- TiO2 (P42/mnm, film, rutile, Ti film oxidised in air at 400 C): unit cell (experimental) a = 4.58 Å, c = 2.98 Å
- KCrF3 (tetragonal distorted perovskite): unit cell (experimental) a = 4.274 Å
- Mg2Zr5O12 (R-3, powder, δ (M7O12 type), rhombohedral, quenched from the melt, hexagonal axes): unit cell (experimental) a = 9.445 Å, c = 8.745 Å
- I2 (orthorhombic, 291 K): unit cell (experimental) a = 4.786 Å, b = 7.265 Å, c = 9.791 Å
- TiO2 (TiO2-II, 298 K): unit cell (experimental) b = 5.498 Å
- Pb2U5O17(H2O)4 (curite): unit cell (experimental) a = 12.52 Å, b = 12.98 Å, c = 8.35 Å
- EuBr3 (PuBr3 type): unit cell (experimental) b = 12.712 Å
- CuCrO2 (R-3m, mcconnellite): unit cell (experimental) a = 2.975 Å, c = 17.102 Å
- Mo4O11: unit cell (experimental) a = 24.4 Å, b = 5.45 Å, c = 6.7 Å
- Mg(ClO4)2(H2O)6 (H4_11 (Mg(ClO4)2(H2O)6 type)): unit cell (experimental) a = 7.76 Å, b = 13.46 Å, c = 5.26 Å
- Na (Im-3m, bcc): unit cell (experimental) a = 4.24 Å
- Li7Eu3Nb2O12 (I41/acd, tetragonal garnet-related): unit cell (experimental) a = 12.989 Å, c = 12.351 Å
- Sr(Ga0.5Os0.5)O3 ((NH4)3FeF6 type): unit cell (experimental) a = 7.82 Å
- FeZn10 (δ1, hP555): unit cell (experimental) a = 12.83 Å
- Mg3Gd (Fm-3m, β1 fcc, precipitate in Mg alloy): unit cell (experimental) a = 7.3 Å
- PbWO4 (III (high-pressure form)): unit cell (experimental) a = 12.709 Å, b = 7.048 Å, c = 7.348 Å